Measured properties

By experiment, one obtains for Ba8Al16Si30 (Pm-3n, type-I clathrate, sample A, 320 K) a linear thermal expansion coefficient of 8 10⁻⁶/K.
By experiment, one obtains for BaY2F8 (monoclinic, along c, 300 K) a linear thermal expansion coefficient of 19.4 10⁻⁶/K.
By experiment, one obtains for La10Si5.5Al0.5O26.75 (P63/m, ceramic, apatite, 90.5% dense, 1173 to 1323 K) a linear thermal expansion coefficient of 8.68 10⁻⁶/K.
Measurements on Si3N4 (ceramic, HIPed, with Mg, Fe, Al, W additives or impurities) yield a linear thermal expansion coefficient of 3.5 10⁻⁶/K.
By experiment, one obtains for BaFe12O19 (ceramic, commercial sintered magnet) a linear thermal expansion coefficient of 10 10⁻⁶/K.
Measurements on Be (hexagonal, along a, 298 K) yield a linear thermal expansion coefficient of 12.1 10⁻⁶/K.
By experiment, one obtains for Sc2W3O12 (along a, 10 to 450 K) a linear thermal expansion coefficient of -6.5 10⁻⁶/K.
Measurements on Zr (polycrystal, 288 to 298 K) yield a linear thermal expansion coefficient of 5.89 10⁻⁶/K.
Measurements on SiC (100 K) yield a linear thermal expansion coefficient of 0.14 10⁻⁶/K.
By experiment, one obtains for UAl3 (Pm-3m, AuCu3 type, from lattice parameter versus temperature, 298 to 573 K) a linear thermal expansion coefficient of 16.809 10⁻⁶/K.
Measurements on Sn (β, in the basal plane) yield a linear thermal expansion coefficient of 15.8 10⁻⁶/K.
Measurements on La0.65Sr0.3MnO3 (ceramic, average; oxygen content 3-delta, 298 to 1273 K) yield a linear thermal expansion coefficient of 12.3 10⁻⁶/K.